[experimental] Ni0.946Mo0.054 (293 K): density = 9.1 g/cm³